{"formula": "SiO2 (P1, α-tridymite)", "source": "experimental", "density [g/cm³]": 2.3}
{"formula": "La2Ga0.33SbS5 (tetragonal, X-ray density)", "source": "experimental", "density [g/cm³]": 5.1}
{"formula": "Cu9S5 (digenite)", "source": "experimental", "density [g/cm³]": 5.7}
{"formula": "LiAlSi2O6 (spodumene, approximate average for gem material, from specific gravity)", "source": "experimental", "density [g/cm³]": 3.2}